Values from experiment

composition, source, density [g/cm³]
Sb (293 K), lab-measured, 6.693
Ca15(CBN)6(C2)2F2 (cubic), lab-measured, 2.67
"NaCaSr3Y(CO3)6(H2O)3 (P1, donnayite-(Y), measured specific gravity)", lab-measured, 3.3
"NiBr2 (R-3m, trigonal)", lab-measured, 5.098
"Cu (pure, 288 K)", lab-measured, 8.913
"NH4Al(SO4)2 (P321, H3_2 type)", lab-measured, 2.44
"FePO4(H2O)2 (Pbca, strengite)", lab-measured, 2.87
P (293 K), lab-measured, 1.83
Am (300 K), lab-measured, 13.7
"Bi2Mo2O9 (β, observed density)", lab-measured, 6.52
"CoPSe (Pa-3, pyrite-type derivative, high-pressure modification, 298 K)", lab-measured, 6.29
"Pu (Im-3m, epsilon, bcc, calculated from unit cell, 763 K)", lab-measured, 16.51